Experiment gives NiSO4 (IV, to NiSO4 V, read from phase diagram, 593 K) a transition pressure of 67 kbar.